## Sn (pure bulk)
Measured results
superconducting temperature: 3.7 K

## La1.7Sr0.3CuO4 (ceramic, K2NiF4 type, resistive midpoint, oxygen content not fixed)
Measured results
superconducting temperature: 5.7 K

## Hf0.96Rh0.04
Measured results
superconducting temperature: 1.5 K

## Ba0.6K0.4BiO3 (film, onset, about 8 K broad)
Measured results
superconducting temperature: 24 K

## La1.9Sr0.1CuO4 (underdoped, zero field)
Measured results
superconducting temperature: 29 K

## V3Ge (Pm-3n, film, A15, highest reported, composition may deviate from 3:1)
Measured results
superconducting temperature: 11 K

## Ba2HoCu3O6.9 (polycrystal)
Measured results
superconducting temperature: 90 K

## SrTiO3 (one of two samples)
Measured results
superconducting temperature: 0.43 K

## Ti0.74Zr0.07Nb0.19 (cast and deformed)
Measured results
superconducting temperature: 7.9 K

## Tl2Ba2CuO6 (Tl-2201, approximate, typical value)
Measured results
superconducting temperature: 80 K

## Nb76.3Sn10.5Ge2.3Al10.9 (Pm-3n, Cr3Si type)
Measured results
superconducting temperature: 14 K

## Y0.8Pr0.2Ba2Cu3O7 (zero resistance, nominal oxygen content)
Measured results
superconducting temperature: 68 K